{"formula": "Pb2ScTaO6 (perovskite, relaxor, permittivity maximum)", "source": "experimental", "ferroelectric Curie temperature [°C]": 26}
{"formula": "Sr6Ti2Nb8O30", "source": "experimental", "ferroelectric Curie temperature [°C]": 130}
{"formula": "Bi4Ti2.95(Mg0.3333Nb0.6667)0.05O12 (ceramic)", "source": "experimental", "ferroelectric Curie temperature [°C]": 685}
{"formula": "Pb0.98La0.02(Zr0.65Ti0.35)0.995O3 (ceramic, temperature of maximum permittivity)", "source": "experimental", "ferroelectric Curie temperature [°C]": 325}
{"formula": "Bi0.5K0.5TiO3 (tetragonal)", "source": "experimental", "ferroelectric Curie temperature [°C]": 380}
{"formula": "Pb2Bi4Ti5O18 (ceramic, five-layer Aurivillius, solid-state reaction)", "source": "experimental", "ferroelectric Curie temperature [°C]": 330}
{"formula": "Ba0.67Sr0.33TiO3 (ceramic, perovskite)", "source": "experimental", "ferroelectric Curie temperature [°C]": 25}
{"formula": "Ba0.54Sr0.46Nb2O6 (on cooling, doped with 0.5 wt% Tm2O3)", "source": "experimental", "ferroelectric Curie temperature [°C]": 118}
{"formula": "Ba4Sm2Fe2Nb8O30 (tungsten bronze, approximate)", "source": "experimental", "ferroelectric Curie temperature [°C]": 130}
{"formula": "Sr5LaTi3Nb7O30", "source": "experimental", "ferroelectric Curie temperature [°C]": -7}
{"formula": "K0.5Na0.5NbO3 (tetragonal-cubic transition)", "source": "experimental", "ferroelectric Curie temperature [°C]": 393}
{"formula": "Ni3B7O13Cl (boracite)", "source": "experimental", "ferroelectric Curie temperature [°C]": 335}
{"formula": "NaBa2Nb5O15 (orthorhombic tungsten bronze)", "source": "experimental", "ferroelectric Curie temperature [°C]": 560}
{"formula": "Ba0.85Ca0.15Zr0.1Ti0.9O3 (ceramic, approximate)", "source": "experimental", "ferroelectric Curie temperature [°C]": 90}
{"formula": "Ba0.94Ca0.06TiO3 (ceramic, 3 at.% Li-doped, at 100 kHz, on heating, approximate)", "source": "experimental", "ferroelectric Curie temperature [°C]": 130}
{"formula": "Ba0.85Ca0.15Ti0.9Zr0.1O3 (rhombohedral-tetragonal coexistence, with 0.8 wt% Ba(Cu0.5W0.5)O3 added)", "source": "experimental", "ferroelectric Curie temperature [°C]": 78}
{"formula": "BiFeO3", "source": "experimental", "ferroelectric Curie temperature [°C]": 869}
{"formula": "LiNbO3", "source": "experimental", "ferroelectric Curie temperature [°C]": 1160}
{"formula": "LiNbO3 (congruent composition)", "source": "experimental", "ferroelectric Curie temperature [°C]": 1142}
{"formula": "Ge4SbTe5 (polycrystal, bulk alloy, endothermic peak)", "source": "experimental", "ferroelectric Curie temperature [°C]": 329}
{"formula": "K0.8Na0.2NbO3", "source": "experimental", "ferroelectric Curie temperature [°C]": 455}
{"formula": "CsH2PO4", "source": "experimental", "ferroelectric Curie temperature [°C]": -121.7}
{"formula": "K0.95Li0.05Ta0.63Nb0.37O3", "source": "experimental", "ferroelectric Curie temperature [°C]": -10.1}
{"formula": "Ba0.777Pb0.090Ca0.133TiO3 (ceramic, tetragonal perovskite)", "source": "experimental", "ferroelectric Curie temperature [°C]": 140}